Laboratory data

formula	elastic constant C33 (experimental) [GPa]
AlN (hexagonal (6mm))	395
LiTaO3 (constant electric field, 298 K)	275
CaWO4 (293 K)	128
Mg2SiO4 (forsterite, 1700 K)	188.2
Co (hexagonal, 298 K)	335
Zr	173
Tb (300 K)	74.39
ZrSiO4 (zircon)	490